Researchers measured Pd5B2 (C2/c, monoclinic, for Pd-B) and found that its bond length is 2.18 Å.
When MgFe6Ge6 (P6/mmm, for Fe-Fe) is measured, the bond length is 2.53 Å.
Researchers measured ZnSb2O4 (for Zn-O) and found that its bond length is 2.11 Å.
Researchers measured AgNpO2(SeO3) (β, Se(2) site, for Se-O) and found that its bond length is 1.712 Å.
Researchers measured Cs2UO4 (I4/mmm, tetragonal, shorter uranyl bond (2x), for U-O) and found that its bond length is 1.91 Å.
When (NH4)2Sn(HPO3)2 (shortest bond at three-coordinate Sn(II), for Sn-O) is measured, the bond length is 2.11 Å.
When Si (Fd-3m, diamond, from lattice constant, for Si-Si, 298 K) is measured, the bond length is 2.353 Å.
Researchers measured PbPo (Fm-3m, NaCl type (B1), for Pb-Po) and found that its bond length is 3.295 Å.
When Ga2SnTa5 (I4/mcm, W5Si3 type, for Ta-Ta) is measured, the bond length is 2.5898 Å.
Researchers measured Na2Fe(CN)5(NO)(H2O)2 (Pnnm, within nitrosyl group, for N-O) and found that its bond length is 1.13 Å.
When Ca2P2O7 (β, average, bridging O, anion with 138° P-O-P angle, for P-O) is measured, the bond length is 1.61 Å.
Researchers measured Ho7FeI12 (R-3, for Ho-Fe, 293 K) and found that its bond length is 2.6056 Å.
Researchers measured Mg(PO2Cl2)2(POCl3)2 (P-1, P(1)-Cl(2), POCl3 group, for P-Cl) and found that its bond length is 1.895 Å.
When Fe2CuO4 (Fd-3m, spinel, for Fe-O) is measured, the bond length is 2.07 Å.
Researchers measured PrOF (fluorite, metal-anion distance, O and F not distinguished, for Pr-(O,F)) and found that its bond length is 2.444 Å.
When BaNiY2O5 (Immm, shorter of two Ni-O distances, for Ni-O) is measured, the bond length is 1.88 Å.
Researchers measured CaMgSi2O6 (C2/c, diopside, to O1 site, shorter bond, for Mg-O) and found that its bond length is 2.061 Å.
Researchers measured Sr2PdO3 (Immm, powder, shortest Sr-O distance, uncertainty 0.13 A, for Sr-O) and found that its bond length is 2.44 Å.
Researchers measured Si3N4 (P63, β, average Si-N, for Si-N) and found that its bond length is 1.73 Å.
When Hg2Br2 (for Hg-Br) is measured, the bond length is 2.71 Å.
When Al2SiO5 (kyanite, mean over the six bonds of site Al1, for Al-O) is measured, the bond length is 1.902 Å.
Researchers measured NaInS2 (R-3m, α-NaFeO2 type, octahedral In, for In-S) and found that its bond length is 2.63 Å.
Researchers measured Pb (for Pb-Pb) and found that its bond length is 3.492 Å.
Researchers measured ZnF2 (rutile type, other two of the six M-X bonds, for Zn-F) and found that its bond length is 2.019 Å.